| compound | melting point [°C], measured |
|---|---|
| NaAlSi3O8 (albite) | 1107 |
| HCl(H2O)2 (solid) | -17.7 |
| BaCl2 (approximate) | 962 |
| ZrI4 (sublimes at 1 atm) | 499 |